Reported measurements

TiC0.925 (for W, 2403 to 2573 K) | measured | diffusion prefactor D0 7.7 cm²/s
NiO (impurity diffusion, for Co, 1073 to 1973 K) | measured | diffusion prefactor D0 0.035 cm²/s
Si (positive vacancy component, for Si) | measured | diffusion prefactor D0 1180 cm²/s
Pd0.77Ag0.23 (film, 8.5 um sputtered membrane, before air treatment, for H, 573 to 673 K) | measured | diffusion prefactor D0 0.0015 cm²/s
U (Im-3m, γ (bcc), high-temperature linear part of Arrhenius plot, for Mn) | measured | diffusion prefactor D0 0.00018 cm²/s
U (Im-3m, γ (bcc), high-temperature linear part of Arrhenius plot, for Cr) | measured | diffusion prefactor D0 0.0055 cm²/s
Ti (polycrystal, beta, low-energy term of two-exponential fit, for Co, 1173 to 1873 K) | measured | diffusion prefactor D0 0.012 cm²/s
Ni (for Sb, 1203 to 1674 K) | measured | diffusion prefactor D0 3.8 cm²/s
Al0.468Ni0.532 (polycrystal, for Ni, 1273 to 1623 K) | measured | diffusion prefactor D0 0.63 cm²/s
Al (for Zr) | measured | diffusion prefactor D0 728 cm²/s
InAs (F-43m, zincblende, for Hg) | measured | diffusion prefactor D0 1.45e-05 cm²/s
W (for N, 1673 to 2503 K) | measured | diffusion prefactor D0 5.4 cm²/s
KBr (thermal anneal, no irradiation, for Al, 673 to 883 K) | measured | diffusion prefactor D0 5.58e-07 cm²/s
Zr (for Mn, 1223 to 1423 K) | measured | diffusion prefactor D0 0.0056 cm²/s
Si0.2Ge0.8 (unstrained, for Ge) | measured | diffusion prefactor D0 81 cm²/s
Cr0.0913Fe0.9087 (polycrystal, γ, for Fe, 1173 to 1313 K) | measured | diffusion prefactor D0 0.12 cm²/s
MoSi2 (polycrystal, for As, 823 to 973 K) | measured | diffusion prefactor D0 3.2e-06 cm²/s
Th (polycrystal, α, for U, 973 to 1153 K) | measured | diffusion prefactor D0 2210 cm²/s
Ge (diamond cubic, for Ge) | measured | diffusion prefactor D0 7.8 cm²/s
Au0.495Cd0.505 (for Cd, 713 to 823 K) | measured | diffusion prefactor D0 0.78 cm²/s
Al (fcc, for Al) | measured | diffusion prefactor D0 0.035 cm²/s
ZrC0.97 (for Zr, 2500 to 3100 K) | measured | diffusion prefactor D0 1030 cm²/s
Si (interstitial diffusion, p-type Si, for Cr, 1173 to 1523 K) | measured | diffusion prefactor D0 0.01 cm²/s
GaAs (for Au) | measured | diffusion prefactor D0 29 cm²/s
KBr (for Tl, 823 to 973 K) | measured | diffusion prefactor D0 4e-05 cm²/s
Fe (bcc, for Fe) | measured | diffusion prefactor D0 2 cm²/s
InAs (for Ge, 873 to 1173 K) | measured | diffusion prefactor D0 3.75e-06 cm²/s
Al (fcc, for Cu) | measured | diffusion prefactor D0 0.44 cm²/s
Fe (Im-3m, α, bcc, paramagnetic range, for As) | measured | diffusion prefactor D0 4.3 cm²/s
GaAs (for Se, 1273 to 1473 K) | measured | diffusion prefactor D0 3000 cm²/s
Fe2O3 (98% dense, for Fe, 1213 to 1543 K) | measured | diffusion prefactor D0 40000 cm²/s
Pr (bcc, for Pr) | measured | diffusion prefactor D0 0.12 cm²/s